formula & method & Young's modulus [GPa] \\
\hline
Cu0.8861Mn0.1139 (290 K) & experiment & 120.9 \\
SiO2 (amorphous, filament) & experiment & 72.39 \\
V & experiment & 140 \\
YH2 (film) & experiment & 135 \\
Al4Cu9 (body-centred cubic) & experiment & 150 \\
SiO2 (amorphous, film, LTO deposited oxide, 298 K) & experiment & 44 \\
SrO (Hill average of single-crystal elastic constants, 240 K) & experiment & 146.9 \\
Al2O3 (ceramic, 99.5% Al2O3, density 3.90 g/cm3) & experiment & 370 \\